La1.4Sr1.6Mn2O7 (polycrystal, approximate, onset of ferromagnetic and/or canted antiferromagnetic order) by measurement -> Curie temperature 130 K
Ho (antiferromagnetic to ferromagnetic transition) by measurement -> Curie temperature 20 K
HoPt2 by measurement -> Curie temperature 4.2 K
Fe3GeTe2 (thin flake device, unstrained) by measurement -> Curie temperature 180 K
In0.93Mn0.07As (film, 30 nm layer on GaSb) by measurement -> Curie temperature 40 K
Mn3O4 by measurement -> Curie temperature 42 K
Mn3O4 (I41/amd, hausmannite) by measurement -> Curie temperature 41 K
Fe0.74Al0.26 by measurement -> Curie temperature 767 K